Laboratory data

## ZrO2 (fused zirconia, load 0.1 kgf)
Experimental results
Knoop hardness: 1500 kgf/mm²

## SiC (ceramic, sample density 3.1 g/cm3)
Experimental results
Knoop hardness: 2500 kgf/mm²